Reported measurements

- Pb5Sb4S11 (boulangerite, mean of range 116-217, natural mineral): Vickers hardness (experimental) 148 kgf/mm²
- WC (microhardness): Vickers hardness (experimental) 1800 kgf/mm²
- VC (film, wear-resistant coating): Vickers hardness (experimental) 2600 kgf/mm²
- Ag (polycrystal, very pure, annealed in hydrogen at 650 C): Vickers hardness (experimental) 25 kgf/mm²
- Hf (annealed, approximate guide value): Vickers hardness (experimental) 180 kgf/mm²
- W (polycrystal, 400 g load, swaged and annealed): Vickers hardness (experimental) 357 kgf/mm²
- Ti0.7Nb0.3 (polycrystal, β, annealed 800 °C, water quenched): Vickers hardness (experimental) 145 kgf/mm²
- Ti (polycrystal, hcp, annealed iodide titanium, 298 K): Vickers hardness (experimental) 60 kgf/mm²
- AlN (ceramic, hot-pressed, no sintering aid, 2% porosity): Vickers hardness (experimental) 1200 kgf/mm²
- BN (F-43m, cubic, microhardness): Vickers hardness (experimental) 7300 kgf/mm²
- W ((111) face, 200 g load, zone melted): Vickers hardness (experimental) 382 kgf/mm²
- Ta (polycrystal, plasma e-beam melted ingot; 101 ppm O, 1.6 ppm H): Vickers hardness (experimental) 93.6 kgf/mm²